Values from experiment

| compound | unit cell, measured |
|---|---|
| Fe0.2Rh0.8 (fcc, quenched from 1200 °C in H2) | a = 3.782 Å |
| GaPu (I4mm, α) | a = 6.641 Å, c = 8.083 Å |
| Fe0.67N0.33 (ε, hexagonal) | a = 2.77 Å, c = 4.42 Å |
| Bi4Te2S (R-3m, joséite-B) | a = 4.33 Å, c = 40.75 Å |
| RbUO2(OH)2F(H2O)1.5 (cubic) | a = 7.036 Å |
| CrO3 | a = 5.743 Å, b = 8.557 Å, c = 4.789 Å |
| La0.7Sr0.3MnO3 (film, pseudocubic, in-plane, 600 A film strained on (100) LaAlO3) | a = 3.841 Å |
| Ni3Ge (Pm-3m, L1_2) | a = 3.56 Å |
| Te(OH)6(K3HP2O7)(H2O) (triclinic) | a = 15.98 Å, b = 7.226 Å, c = 6.253 Å |
| Cu3As (hexagonal) | a = 7.102 Å, c = 7.235 Å |
| PbS (Fm-3m, film, DO3 type, nanostructured film, S disordered over octahedral and tetrahedral sites) | a = 5.939 Å |
| Ca(Ni0.33Ta0.67)O3 (perovskite) | a = 3.93 Å |
| TaSi2 (hexagonal) | c = 6.57 Å |
| Mg2B14 (powder, MgAlB14 type) | a = 5.97 Å, b = 8.125 Å, c = 10.48 Å |
| FeTi2O5 (pseudobrookite, 298 K) | a = 9.798 Å, b = 10.041 Å, c = 3.741 Å |
| NbCo2 (Fd-3m, MgCu2 type (C15)) | a = 6.75 Å |
| Li7MnN4 (antifluorite superstructure (cP96)) | a = 9.571 Å |
| TlFeS2 (I-4m2, tetragonal unit cell) | a = 3.753 Å, c = 13.342 Å |
| MgAg (powder, β', slightly Ag-rich, 17.34 wt% Mg, 295 K) | a = 3.31 Å |
| MoSi2 (C11, tetragonal) | a = 3.2 Å, c = 7.85 Å |
| CuDyPbS3 (orthorhombic) | a = 3.93 Å, b = 12.891 Å, c = 10.205 Å |
| TbH2 (cubic) | a = 5.246 Å |
| Al5(PO4)3(SO4)(OH)4(H2O)4 (kribergite) | a = 18.126 Å, b = 13.519 Å, c = 7.5 Å |
| Bi1.72Fe1.07Nb1.13O7 (Fd-3m, pyrochlore, 298 K) | a = 10.51 Å |
| MnFeSiO4 (knebelite, olivine type) | a = 4.854 Å, b = 10.602 Å, c = 6.162 Å |
| Cs2KFe3F12 | a = 14.935 Å, c = 18.63 Å |
| WTe2 (orthorhombic, 298 K) | a = 3.47 Å, b = 6.25 Å, c = 14.01 Å |
| MgTl (CsCl type) | a = 3.635 Å |
| MnNiGe (P63/mmc, NiAs type) | a = 4.06 Å |
| TaS2 (P63/mmc, 4Hb) | a = 3.332 Å, c = 23.62 Å |
| SiO2 (tridymite, hexagonal) | a = 5.03 Å, c = 8.22 Å |
| Ca4Al2(OH)14(H2O)6 (β, pseudohexagonal cell) | a = 5.7 Å, c = 7.86 Å |